Experimental results

- CsI (CsCl type): density (lab-measured) 4.5 g/cm³